Laboratory data

Li3AlF6 by measurement -> refractive index 1.3714
NaAlGe3O8 (at 589 nm, greatest principal value) by measurement -> refractive index 1.619
CdSe (at 2360 nm, hexagonal (6mm), along c, 293 K) by measurement -> refractive index 2.48
BaHAsO4(H2O) (at 589 nm, orthorhombic) by measurement -> refractive index 1.635
MgCO3(H2O)3 (at 589 nm, nesquehonite, single rounded value) by measurement -> refractive index 1.5
BaTiO3 (at 633 nm, above Curie temperature) by measurement -> refractive index 2.42
Mg1.28Fe0.72SiO4 (Pnma, at 589 nm, olivine, natural mineral, minor Mn and Ca, middle principal value) by measurement -> refractive index 1.733
LiNbO3 (at 632.8 nm, in the basal plane, 298 K) by measurement -> refractive index 2.286
NaMn2(Si3BO9)(OH)2(H2O)2 (P-1, at 589 nm, nolzeite, greatest principal value) by measurement -> refractive index 1.636
Cu (at 620 nm) by measurement -> refractive index 0.104
TiO2 (film, evaporated optical coating) by measurement -> refractive index 2.28
MgF2 (at 587.56 nm, along c, 292.65 K) by measurement -> refractive index 1.3896
Na2ZrSi3O9(H2O)3 (at 589 nm, hilairite) by measurement -> refractive index 1.609
K2Pb2Si2O7 (at 589 nm, least principal value) by measurement -> refractive index 1.72
KCl (at 1768 nm, 288 to 291 K) by measurement -> refractive index 1.4759
ZnS (typical value) by measurement -> refractive index 2.37
Fe1.2Mg0.8SiO4 (at 589 nm, greatest principal value) by measurement -> refractive index 1.792
BaAl2Si3O10(H2O)3 (P21212, at 589 nm, edingtonite, middle principal value) by measurement -> refractive index 1.553
Ca5(AsO3OH)2(AsO4)2(H2O)9 (P-1, at 589 nm, ferrarisite, least principal value) by measurement -> refractive index 1.562
AlN (at 400 nm, along c, 300 K) by measurement -> refractive index 2.252
PbO (film, transparent range 0.45-2 um) by measurement -> refractive index 2.55
KAlSi3O8 (at 589 nm, adularia) by measurement -> refractive index 1.523
SiO2 (at 300 nm) by measurement -> refractive index 1.47
Cs2Cu(SO4)2(H2O)6 (at 656 nm, least principal value) by measurement -> refractive index 1.5021